| compound | Néel temperature [K], experimental |
|---|---|
| Tb (approximate; antiferromagnetic only above the Curie point) | 229 |
| MnI2 (P-3m1, trigonal) | 3.4 |
| Nd (dhcp, ordering on hexagonal sites; cubic sites order separately at lower temperature) | 19 |
| LiFeO2 (β (Q_II), tetragonal) | 42 |
| EuTe | 9.58 |
| ErFeO3 (ordering of Er sublattice, not Fe) | 4.4 |
| (NH4)2MnF5 | 5.8 |
| NiF2 | 73.22 |
| MnTiO3 (R-3, ilmenite, impure melt-grown crystal, from Brillouin fit to resonance data) | 66 |
| Pb2Sr2Tb0.5Ca0.5Cu3O8 (powder, Tb ordering, approximate) | 4 |
| DyPt2Si2 | 7 |
| K2ReCl6 | 12 |